Experimental results

[lab-measured] Mg2Zn11 (D8c): unit cell = a = 8.55 Å
[lab-measured] ZrMoFe (P63/mmc, polycrystal, C14 Laves): unit cell = c = 8.46 Å
[lab-measured] Mo (vacuum arc-melted, under 0.004% C): unit cell = a = 3.14 Å
[lab-measured] MnAlF5 (orthorhombic, 298 K): unit cell = a = 9.54 Å, b = 9.85 Å, c = 3.58 Å
[lab-measured] SmOFeAs (P4/nmm, undoped, 298 K): unit cell = a = 3.94 Å, c = 8.5 Å
[lab-measured] Sr2MnGaO5.41 (monoclinic anion-ordered superstructure cell): unit cell = a = 10.81 Å, b = 8.02 Å, c = 8.49 Å
[lab-measured] Cu2FeSnS4 (H2_6 type): unit cell = a = 5.47 Å, c = 10.75 Å
[lab-measured] CaAl4O7 (monoclinic): unit cell = a = 12.84 Å, b = 8.86 Å, c = 5.43 Å
[lab-measured] Fe (bcc, 298 K): unit cell = a = 2.86 Å
[lab-measured] NbC0.48 (ε-Fe2N type): unit cell = a = 5.4 Å, c = 4.96 Å
[lab-measured] NbGa3: unit cell = a = 3.8 Å
[lab-measured] B4H10 (monoclinic, 123 K): unit cell = a = 8.68 Å, b = 10.14 Å, c = 5.78 Å
[lab-measured] BaAl2O4 (H2_8 type): unit cell = a = 5.22 Å, c = 8.78 Å
[lab-measured] Ba8Ni3Si43 (Pm-3n, type-I clathrate, 298 K): unit cell = a = 10.29 Å
[lab-measured] LaNi4.5Mn0.5 (P6/mmm, powder, CaCu5 type, nominal composition): unit cell = a = 5.04 Å, c = 4.02 Å
[lab-measured] NaYF4 (Fm-3m, fluorite, Na and Y disordered on Ca sites): unit cell = a = 5.46 Å